Reported measurements

compound	reflectance (lab-measured) [%]
IrSbS (at 621 nm, tolovkite)	43.5
Al2O3 (at 16000 nm, sapphire)	62